Values from experiment

formula, source, density [g/cm³]
NdS, lab-measured, 6.36
KNbO3 (298 K), lab-measured, 4.64
PbFe2(VO4)2(OH)2 (mounanaite), lab-measured, 4.85
"Cu3AsS4 (enargite, average specific gravity of natural samples)", lab-measured, 4.45